- Th (alpha, for Pa, 963 to 1183 K): diffusion prefactor D0 (experimental) 130 cm²/s
- Nb (for Nb): diffusion prefactor D0 (experimental) 1.3 cm²/s